Measured properties

composition & method & saturation magnetisation [T] \\
\hline
Fe72Al10Si18 (film, bcc) & experiment & 1.1 \\
Sm2Fe17C & experiment & 1.24 \\
BaZnMnFe16O27 (P63/mmc, polycrystal, W, crystal-oriented sample, 293 K) & experiment & 0.465 \\
Ho3Fe5O12 (Ia-3d, garnet, 300 K) & experiment & 0.078 \\
Fe7.8Ni23.4Co46.8Si8B14 (amorphous) & experiment & 0.6 \\
Fe0.51Co0.49 (50 wt% Co, saturation induction) & experiment & 2.45 \\
Co (hexagonal, near 0 K) & experiment & 1.818 \\
Y1.1Sm0.3Lu0.7Ca0.9Fe4.1Ge0.9O12 (Ia-3d, film, garnet) & experiment & 0.033 \\